Laboratory data

Fe (3p3/2, for Fe) | measured | core-level binding energy 52.7 eV
CuAl0.997Eu0.003O2 (delafossite, Al 2p, C 1s at 284.6 eV, electrospun fibres, for Al) | measured | core-level binding energy 74.09 eV